{"formula": "In0.5Ga0.5P (lattice matched to GaAs)", "source": "measured", "unit cell": "a = 5.65 Å"}
{"formula": "NaBiSe2 (LiFeO2 type (NaCl superstructure or random))", "source": "measured", "unit cell": "a = 5.852 Å"}
{"formula": "La0.5Ca0.4MnO3 (ceramic, orthorhombic perovskite, 298 K)", "source": "measured", "unit cell": "a = 5.438 Å, b = 7.707 Å, c = 5.426 Å"}
{"formula": "GaN (hexagonal, unstrained)", "source": "measured", "unit cell": "a = 3.189 Å"}
{"formula": "Na2NiInF7 (orthorhombic weberite type, Pmnb, 298 K)", "source": "measured", "unit cell": "a = 7.356 Å, b = 10.334 Å, c = 7.523 Å"}
{"formula": "As4S3 (dimorphite (II))", "source": "measured", "unit cell": "a = 11.24 Å, b = 9.9 Å, c = 6.56 Å"}
{"formula": "BaCeO3 (perovskite)", "source": "measured", "unit cell": "a = 4.397 Å"}
{"formula": "LiNi0.65Co0.15Mn0.2O2 (R-3m, powder, α-NaFeO2 type)", "source": "measured", "unit cell": "a = 2.875 Å, c = 14.245 Å"}
{"formula": "Al63.6Cu24.5Fe11.9 (pentagonal quasicrystal, period along the fivefold axis, annealed at 710 C)", "source": "measured", "unit cell": "c = 52.31 Å"}
{"formula": "Cd0.95Ni0.02Mg0.03S (P63mc, film, wurtzite, nominal composition)", "source": "measured", "unit cell": "a = 4.109 Å, c = 6.674 Å"}
{"formula": "PtSn1.2Sb1.8 (skutterudite)", "source": "measured", "unit cell": "a = 9.39 Å"}
{"formula": "Nd2Si3O3N4 (P-421m)", "source": "measured", "unit cell": "a = 7.75 Å, c = 5.034 Å"}
{"formula": "BaSe (Fm-3m, NaCl type, 298 K)", "source": "measured", "unit cell": "a = 6.593 Å"}
{"formula": "YbFe2O4 (R-3m, (1,1)-type)", "source": "measured", "unit cell": "c = 25.11 Å"}
{"formula": "P (violet (Hittorf's) phosphorus)", "source": "measured", "unit cell": "a = 9.21 Å, b = 9.13 Å, c = 21.89 Å"}
{"formula": "Cu3AsS4 (enargite)", "source": "measured", "unit cell": "a = 6.426 Å, b = 7.422 Å, c = 6.144 Å"}
{"formula": "SnHPO4", "source": "measured", "unit cell": "a = 4.576 Å, b = 13.548 Å, c = 5.785 Å"}
{"formula": "MgAl3BSiO9 (grandidierite, natural crystal, 298 K)", "source": "measured", "unit cell": "b = 5.763 Å, c = 10.332 Å"}
{"formula": "Ca5(PO4)2SiO4 (silicocarnotite, Pmcn setting)", "source": "measured", "unit cell": "a = 15.468 Å"}
{"formula": "In4SnSe4 (cubic)", "source": "measured", "unit cell": "a = 12.694 Å"}
{"formula": "YbCO3 (aragonite)", "source": "measured", "unit cell": "a = 8.13 Å, b = 5.87 Å, c = 4.98 Å"}
{"formula": "NaCrS2 (R-3m, caswellsilverite)", "source": "measured", "unit cell": "a = 3.55 Å, c = 19.5 Å"}
{"formula": "CeSi2 (GdSi2 type, along b)", "source": "measured", "unit cell": "b = 4.13 Å"}
{"formula": "PrO1.778 (ζ-phase (n = 9), triclinic, fluorite-related)", "source": "measured", "unit cell": "a = 6.5 Å, b = 8.4 Å, c = 6.5 Å"}